Measured properties

formula & method & Poisson's ratio \\
\hline
Mo (Im-3m, bcc) & experiment & 0.307 \\
Be & experiment & 0.02 \\
Zr (polycrystal, iodide crystal-bar Zr, 298 K) & experiment & 0.33 \\
Cs (Im-3m, bcc) & experiment & 0.3 \\
Cd (polycrystal, cast, 291 K) & experiment & 0.3 \\
Si3N4 (ceramic, hot-pressed, rough typical value) & experiment & 0.28 \\
Co & experiment & 0.28 \\
Pd77.5Ni6Si16.5 (amorphous) & experiment & 0.4 \\
Pb(Zr0.95Ti0.05)O3 (ceramic, doped with about 2% Nb) & experiment & 0.26 \\
Pb (Fm-3m, fcc) & experiment & 0.434 \\
Pt0.798Ir0.202 (673 K) & experiment & 0.371 \\
Zn (polycrystal) & experiment & 0.241 \\
Pd (quasi-isotropic, 298 K) & experiment & 0.3893 \\
CrMnFeCoNi (fcc, 300 K) & experiment & 0.265 \\
NaBr & experiment & 0.26 \\
SiC (ceramic, hot-pressed with about 2% alumina) & experiment & 0.17 \\
CaO (Fm-3m, rock salt, Hill average of single-crystal constants, 298 K) & experiment & 0.218 \\
RbBr (Fm-3m, rock salt, Hill average of measured single-crystal constants, 300 K) & experiment & 0.297 \\
Pt0.697Ir0.303 (298 K) & experiment & 0.346 \\
Ti0.745Al0.255 (P63/mmc, α2-Ti3Al (DO19), 300 K) & experiment & 0.283 \\
Mg (P63/mmc, hcp) & experiment & 0.27 \\
Al (fcc) & experiment & 0.34 \\
(Y2O3)0.03(ZrO2)0.97 (ceramic, sintered) & experiment & 0.31 \\
Mg3Al2(SiO4)3 (pyrope, 298 K) & experiment & 0.27 \\